{"formula": "Si (between hydrogenated amorphous Si (n-type) and crystalline Si (p-type), with Si)", "source": "measured", "size of the conduction band offset [eV]": 0.15}
{"formula": "Ge (inferred from n-p heterojunction measurements, with GaAs)", "source": "measured", "size of the conduction band offset [eV]": 0.11}
{"formula": "SiO2 (amorphous, film, thermal oxide on silicon, with Si, SiO2's edge is higher)", "source": "measured", "size of the conduction band offset [eV]": 3.2}
{"formula": "ZnTe (crystalline ZnTe on GaSb(110), with GaSb)", "source": "measured", "size of the conduction band offset [eV]": 1.2}
{"formula": "(Al0.5Ga0.5)2O3 (β, ALD Al2O3, type I, with Al2O3, Al2O3's edge is higher)", "source": "measured", "size of the conduction band offset [eV]": 0.92}
{"formula": "Lu2O3 (film, ALD film, with GaAs, Lu2O3's edge is higher)", "source": "measured", "size of the conduction band offset [eV]": 2.1}
{"formula": "CdTe (zincblende, strained quantum well, approximate, with MnTe, MnTe's edge is higher)", "source": "measured", "size of the conduction band offset [eV]": 1.3}
{"formula": "Si ((111) face, ultrathin oxide, 1000 C dry oxidation; from valence offset and measured oxide gap, with SiO2, SiO2's edge is higher)", "source": "measured", "size of the conduction band offset [eV]": 3.5}